Experimental results

When CeSb0.51Te0.47 (Fm-3m, rocksalt) is measured, the Néel temperature is 1.5 K.

When TbMnO3 (ordering of Tb sublattice only, not Mn ordering, for Tb) is measured, the Néel temperature is 6.5 K.

Researchers measured CsMnCl3(H2O)2 and found that its Néel temperature is 4.886 K.

Researchers measured CeSb (Fm-3m, NaCl structure, paramagnetic to antiferroparamagnetic phase; type-IA AFM below 8 K) and found that its Néel temperature is 16 K.

Researchers measured Mn0.747Pd0.253 and found that its Néel temperature is 220 K.

When LaFeAsO0.97F0.03 is measured, the Néel temperature is 58 K.

When CsNiF3 is measured, the Néel temperature is 2.7 K.

Researchers measured LaTiO3 (perovskite) and found that its Néel temperature is 138 K.

Researchers measured FeF2 and found that its Néel temperature is 78.3 K.

When U(Pt0.94Pd0.06)3 (approximate, weak antiferromagnetic transition) is measured, the Néel temperature is 6 K.

When UPt3 (P63/mmc, MgCd3 type) is measured, the Néel temperature is 5 K.

When NpPt3 (P63/mmc, TiNi3 type, approximate) is measured, the Néel temperature is 29 K.

Researchers measured CoBr2(H2O)6 and found that its Néel temperature is 2.91 K.

Researchers measured Cr (incommensurate spin-density wave) and found that its Néel temperature is 312 K.

When Mn0.8Ni0.2 is measured, the Néel temperature is 438 K.

Researchers measured Mn2SiO4 (Pnma, orthorhombic) and found that its Néel temperature is 47 K.

When GdZn12 is measured, the Néel temperature is 16 K.

When KFeF3 (perovskite) is measured, the Néel temperature is 112 K.

When UNiGa (ZrNiAl type) is measured, the Néel temperature is 40 K.

Researchers measured CoCl2(H2O)6 and found that its Néel temperature is 2.289 K.

Researchers measured YMnO3 (P63cm, hexagonal) and found that its Néel temperature is 75 K.

Researchers measured TmS and found that its Néel temperature is 5.5 K.

When Na2NiFeF7 is measured, the Néel temperature is 90 K.

When La2CuO4 (prepared in air) is measured, the Néel temperature is 220 K.